| Compound | Forbidden gap (eV) |
|---|---|
| Li₂Mg₂Ge₂S₆ | 3.18 |
| Ru₂Ge₃ (high-temperature) | 0.34 |